Experiment gives NdCo12B6 (against alpha-Fe foil, 18g site, doped with 0.5 wt% 57Fe, for Fe, 298 K) an isomer shift of 0.02 mm/s.